For Gd₃Al₅O₁₂, the gap is around 5.87 eV. For AuAl, the gap is zero. Zr₃Al is a metallic conductor, and has no gap. Al₃Nb is metallic, so its gap is 0 eV. HfNi₂Al is metallic, so its gap is 0 eV. Consider Al0.8Ga0.2Sb, which has a gap of about 1.49 eV.